Task: give the experimental result for TbIrGe2 (YIrGe2 type).
Answer: unit cell a = 4.266 Å, b = 15.95 Å, c = 8.829 Å

Task: give the experimental result for Mn3Ti3O (Fd-3m, Fe3W3C type (eta-carbide)).
Answer: unit cell a = 11.1 Å

Task: give the experimental result for YCo3B2 (P6/mmm, 298 K).
Answer: unit cell c = 3.038 Å

Task: give the experimental result for Pb10Te6O20(OH)14(SO4)(H2O)5 (schieffelinite, orthorhombic).
Answer: unit cell b = 19.583 Å

Q: What unit cell has been measured for NiZr2 (I4/mcm, CuAl2 (C16) type, 298 K)?
A: a = 6.483 Å, c = 5.267 Å.

Q: What unit cell has been measured for Ba9(Fe2S4)8 (P4/mnc)?
A: a = 7.776 Å, c = 44.409 Å.

Q: What unit cell has been measured for Sm11(Co4B4)10 (P-421c, 298 K)?
A: a = 7.051 Å, c = 38.709 Å.

Task: give the experimental result for NbTi2O5F (P42/mnm, rutile).
Answer: unit cell c = 3.008 Å

Q: What unit cell has been measured for Ti0.05Os0.95 (P63/mmc, hcp)?
A: a = 2.74 Å, c = 4.33 Å.

Q: What unit cell has been measured for K2CdNi(NO2)6 (J2_1 or related type, cubic)?
A: a = 10.3 Å.

Task: give the experimental result for Pb3Sn4FeSb2S14 (cylindrite, pseudohexagonal subcell of two-subcell structure).
Answer: unit cell a = 11.709 Å, b = 3.67 Å, c = 6.32 Å

Task: give the experimental result for NaBO2 (R-3c, hexagonal).
Answer: unit cell c = 6.422 Å

Task: give the experimental result for ZnLa6Ge2S14.
Answer: unit cell a = 10.345 Å

Task: give the experimental result for Mg2GeO4 (Fd-3m, spinel).
Answer: unit cell a = 8.23 Å

Q: What unit cell has been measured for La2Be2O5 (monoclinic)?
A: a = 7.536 Å, b = 7.347 Å, c = 7.439 Å.

Task: give the experimental result for Cu5FeS4.05 (x-bornite, tetragonal).
Answer: unit cell a = 16.5 Å, c = 11 Å

Q: What unit cell has been measured for NbC0.783?
A: a = 4.454 Å.

Q: What unit cell has been measured for Rb2ZrO3 (powder, Pmcn setting)?
A: a = 10.7 Å, b = 7.4 Å, c = 5.87 Å.

Q: What unit cell has been measured for UOs3B2 (CeCo3B2-type superstructure, doubled a and c supercell)?
A: a = 11.048 Å, c = 5.948 Å.

Q: What unit cell has been measured for La0.9Sr0.1Ga0.5Ni0.5O3 (ceramic, hexagonal distorted perovskite, LaNiO3 type)?
A: a = 5.497 Å.

Task: give the experimental result for Co2CrGa (298 K).
Answer: unit cell a = 5.805 Å

Task: give the experimental result for BaCl2 (PbCl2 type).
Answer: unit cell a = 4.71 Å, b = 7.82 Å, c = 9.33 Å

Q: What unit cell has been measured for Fe (Fm-3m, γ, fcc, 1179 K)?
A: a = 3.63 Å.

Task: give the experimental result for Cs1.67Cu1.67F6 (mixed-valence Cu(II)/Cu(III) fluoride).
Answer: unit cell a = 8.82 Å